Values from experiment

Li | lab-measured | heat of fusion 3.13 kJ/mol
Cu2S (enthalpy term of linear free energy of melting) | lab-measured | heat of fusion 9 kJ/mol
FeBr2 (cubic) | lab-measured | heat of fusion 51.9 kJ/mol
NaCN | lab-measured | heat of fusion 8.79 kJ/mol
CaBr2 | lab-measured | heat of fusion 28.87 kJ/mol
Sb2Se3 (orthorhombic) | lab-measured | heat of fusion 53.8 kJ/mol
TlSe (β) | lab-measured | heat of fusion 22.19 kJ/mol
AuPb2 | lab-measured | heat of fusion 23.97 kJ/mol
SbCl5 (P63/mmc) | lab-measured | heat of fusion 10 kJ/mol
Pt (fcc) | lab-measured | heat of fusion 21.84 kJ/mol
Ga | lab-measured | heat of fusion 5.63 kJ/mol
Li2Si2O5 | lab-measured | heat of fusion 57.4 kJ/mol
Hg (solid) | lab-measured | heat of fusion 2.296 kJ/mol
Rb (bcc) | lab-measured | heat of fusion 2.19 kJ/mol
COCl2 (I) | lab-measured | heat of fusion 5.736 kJ/mol
Cu2O (cubic) | lab-measured | heat of fusion 64.22 kJ/mol
NaAlSi3O8 (high albite) | lab-measured | heat of fusion 63 kJ/mol
Mn | lab-measured | heat of fusion 13.38 kJ/mol
AgCN (trigonal) | lab-measured | heat of fusion 11.72 kJ/mol
Bi | lab-measured | heat of fusion 11.28 kJ/mol
Cs2O | lab-measured | heat of fusion 20 kJ/mol
HgSe | lab-measured | heat of fusion 28 kJ/mol
InCl3 | lab-measured | heat of fusion 27 kJ/mol
V (Im-3m, bcc) | lab-measured | heat of fusion 21 kJ/mol